Measured properties

As measured, Xe (solid, from 130 K to triple point, for Xe) is found to have an activation energy of diffusion of 7.4 kcal/mol. Mg2SiO4 (forsterite, Co-Mg interdiffusion, low-temperature regime, for Co, along c, 1423 to 1573 K) was studied experimentally, and its activation energy of diffusion equals 47 kcal/mol.